Measured properties

- B2O3 (enthalpy of atomisation at 298 K, 298.15 K): cohesive energy (measured) 3145.7 kJ/mol
- Dy (standard enthalpy of atomisation from the element's standard state, not 0 K energy): cohesive energy (measured) 290 kJ/mol
- In (distorted fcc, sublimation enthalpy): cohesive energy (measured) 243 kJ/mol
- Ra: cohesive energy (measured) 159 kJ/mol
- Ir (atomisation enthalpy at 298 K, from standard state, 298 K): cohesive energy (measured) 669 kJ/mol
- Sr (sublimation enthalpy at 298.15 K, from vapour pressure data, 298.15 K): cohesive energy (measured) 164 kJ/mol
- Ti (sublimation enthalpy to atoms): cohesive energy (measured) 473.4 kJ/mol
- Fe (enthalpy of atomization): cohesive energy (measured) 416.3 kJ/mol